compound	Vickers hardness (experimental) [kgf/mm²]
TiN (HV1, mean value)	2000
Ni	80
Pb (Fm-3m, fcc, 100 g load, native lead)	5
Nb2N (approximate, bulk or coating)	1720
Ti70Cu20Si10 (amorphous, melt-quenched amorphous alloy)	510
Mo2B (I4/mcm, CuAl2 type, 100 g load)	1660
Fe78Si12B10 (amorphous, 298 K)	910
Si3N4 (ceramic, 99% dense, sintered 1850 C for 1 h, probably with Y2O3-Al2O3 sintering aids)	1890
CaO	560
V0.927Ga0.073 (polycrystal, as melted, 140 ppm C)	185
Cr (annealed)	90
W2B5 (VHN50)	2660